Laboratory data

Nb6Sn5 (orthorhombic) | experimental | unit cell a = 5.65 Å, b = 9.17 Å, c = 16.93 Å
Ca2MnO4 (I4/mmm, K2MgF4 type) | experimental | unit cell a = 3.67 Å, c = 12.08 Å
Cu6Fe2SnS8 (mawsonite, tetragonal, larger tetragonal cell, a = 1074.5 pm) | experimental | unit cell c = 10.711 Å
Na2CdGe2S6 (monoclinic) | experimental | unit cell a = 7.312 Å
Zn3N2 (Ia-3, anti-bixbyite type) | experimental | unit cell a = 9.763 Å
Na2CO3(H2O)7 | experimental | unit cell a = 19.491 Å, b = 7.008 Å, c = 14.477 Å
Cd0.825Pd0.175 (γ, gamma-brass type (D8_1-3)) | experimental | unit cell a = 9.96 Å
Ba2SiO4 (orthorhombic) | experimental | unit cell a = 5.772 Å, b = 10.19 Å
MnO (Fm-3m, rock salt) | experimental | unit cell a = 4.442 Å
YCo2 (Fd-3m, MgCu2 type (C15)) | experimental | unit cell a = 7.21 Å
SiO2 (β-quartz (high temperature), high-temperature phase) | experimental | unit cell a = 4.999 Å, c = 5.457 Å
Cu2ZnGeS4 (orthorhombic) | experimental | unit cell a = 7.504 Å